Task: give the experimental result for Na2CoFeF7.
Answer: Néel temperature 80 K

Q: What Néel temperature has been measured for Sm0.901Bi0.099FeO3?
A: 672 K.

Q: What Néel temperature has been measured for CeVO3 (distorted perovskite, V sublattice, onset of weak ferromagnetism)?
A: 145 K.

Q: What Néel temperature has been measured for MnF2 (bct magnetic-ion lattice)?
A: 67 K.

Task: give the experimental result for CeOs2Al10 (midpoint of jump in C/T).
Answer: Néel temperature 28 K

Q: What Néel temperature has been measured for Tl2NiF4 (I4/mmm, tetragonal)?
A: 101 K.

Q: What Néel temperature has been measured for PbFe0.6W0.2Nb0.2O3 (perovskite)?
A: 300 K.

Task: give the experimental result for LiFePO4 (Pnma, olivine).
Answer: Néel temperature 53 K

Task: give the experimental result for Nd0.6Y0.4MnO3 (polycrystal).
Answer: Néel temperature 54 K

Task: give the experimental result for Dy (upper limit of helical antiferromagnetic range).
Answer: Néel temperature 180 K

Q: What Néel temperature has been measured for NiCl2(H2O)2?
A: 7.3 K.

Task: give the experimental result for YBa2Cu2.8Co0.2O6.65 (powder, second, lower transition: Cu1 chain-site ordering, approximate).
Answer: Néel temperature 40 K

Q: What Néel temperature has been measured for BaCo2(AsO4)2 (R-3)?
A: 5.3 K.

Q: What Néel temperature has been measured for V2O3?
A: 155 K.

Q: What Néel temperature has been measured for YBa2Cu2.8Co0.2O6.75 (powder, Cu2 plane-site ordering, approximate)?
A: 226 K.

Q: What Néel temperature has been measured for CuRh2O4?
A: 25 K.

Task: give the experimental result for Ho0.95Th0.05 (P63/mmc, hcp, onset of helical order).
Answer: Néel temperature 107 K

Q: What Néel temperature has been measured for KFeF3 (cubic perovskite-related)?
A: 115 K.

Task: give the experimental result for Cr0.98V0.01Mn0.01 (polycrystal, nominal composition, arc-melted; spin-density-wave antiferromagnet).
Answer: Néel temperature 235 K

Q: What Néel temperature has been measured for GdFeO3 (Pnma, orthorhombic Pbnm perovskite, ordering of Fe spins, canted, for Fe)?
A: 661 K.

Q: What Néel temperature has been measured for Fe0.03Cr0.97?
A: 250 K.

Q: What Néel temperature has been measured for Eu (helical spin structure)?
A: 87 K.

Task: give the experimental result for KCuF3.
Answer: Néel temperature 40 K

Q: What Néel temperature has been measured for FeP (Pnma, MnP type, double-helix order)?
A: 125 K.